formula, source, gap (negative if inverted) [eV]
"HgTe (F-43m, zincblende, 4.4 K)", measured, -0.3025
HgTe (Gamma6 below Gamma8), measured, -0.3